compound	work function (experimental) [eV]
LaB6 ((310) face, effective work function, bulk B/La = 6.09, 1600 K)	2.4
Dy	3.1
TaB	2.9
Sr	2.7
GaAs ((100) face, 1e+18 carriers per cm³, n-type, Si-doped, c(8x2) Ga-rich reconstruction)	4.6
Mo (old data)	4.3
W (Im-3m, (100) face, bcc)	4.8
Bi	4.4
Fe (β)	4.6
W ((100) face)	4.5
Sc (thermal work function)	3.2
V2O3 ((10-12) face, UHV cleaved)	4.9
Zn (clean surface in vacuum)	4.2
Cu	4.4
Ca12Al14O32 (C12A7 electride, mechanically polished in ultrahigh vacuum, Fowler fit, approximate)	2.4
Ba (polycrystal, averaged literature data)	2.5
HfB2 (extrapolated to 0 K from linear high-temperature dependence)	3.5
Cd (clean surface in vacuum)	4.1
Ti	4.3
Al (average over surfaces)	4.2
SiC (film, coating on metal, extrapolated to 0 K from linear high-temperature fit)	3.5
Pt	5.6
K (approximate)	2.3
Pd	5.1
Ag (film, as-deposited sputtered film)	4.3
CaB6 (extrapolated to 0 K from linear high-temperature fit)	2.9
Nb (film, polycrystalline)	4.3
Rh	4.8
Ag (average of widely scattered measurements)	4.2
Rh (mean of literature values, surface cleanliness less certain)	4.7
Nb (polycrystal, from Cs+/I- ion ratio with CsI beam, 1879 K)	3.8
NbSi2 (298 K)	4.2